Experimental results

[measured] YBa2Cu3O6.9 (zero resistance, approximate oxygen content): superconducting temperature = 90 K
[measured] BaFe1.9Ni0.1As2 (optimally doped, approximate): superconducting temperature = 20 K
[measured] La1.7Bi0.1Sr0.2CuO4 (tetragonal, midpoint, quenched in air from 1000 C, oxygen content nominal (4-y)): superconducting temperature = 42 K
[measured] Rh5Th: superconducting temperature = 1.07 K